Values from experiment

By experiment, one obtains for Si (film, donor, Sb-doped to about 1e17 cm-3, for Sb) a defect level below the conduction band of 27.2 meV.